The gap of CePt3Si is 0 eV, as it is metallic.

Cerium dialuminide (CeAl2) is a metallic conductor, and has no gap.

CePd2Ga has a gap of 0 eV. It is a metal.

CeRu3Si2 is a metallic conductor, and has no gap.

Ce5Si3 is a metal, with no gap.

CeNiGe3 is a metallic conductor, and has no gap.